The valence and conduction bands of sodium bromate (NaBrO3) are separated by around 4.85 eV.

Consider CsPbBr2Cl, which has a band gap of around 2.57 eV.